Experimental results

composition	heat capacity (lab-measured) [cal/(mol K)]
Mn3N2 (η, 298 K)	28.87
La (α, 298 K)	6.48
PuH2 (298 K)	9.33
Na (293.7 K)	6.29